Reported measurements

formula	resistivity (experimental) [μΩ cm]
Cs (solid at melting point, 302 K)	20.4
Cu (Fm-3m, fcc, high-purity electrolytic copper, 293 K)	1.681
TaB2 (1300 K)	75.3
Pu (Fddd, γ, 503 K)	110
La1.85Sr0.15CuO4 (film, 90 nm thick (001) film, in the basal plane, 250 K)	300
MoSi2 (film, silicide contact film formed at 900-1100 C)	100
Cu2SnTe3 (conductivity, metallic compound, 298 K)	71.429
Cu0.358Pd0.642 (273 K)	46.25
W0.74Re0.26 (polycrystal, 0.5 mm wire, 293 K)	29.6
Cr3Si (cubic)	45.5
YBa2Cu3O7 (film, low-porosity c-axis textured film, approximate value, 300 K)	300
Cu (soft standard copper, 288 K)	1.72
Os (polycrystal, 973.2 K)	30.4
Al (fcc)	2.62
Cu0.140Au0.860 (273 K)	7.25
CoSi2 (film, about 40 nm thick, laser-deposited at 600 C, 298 K)	23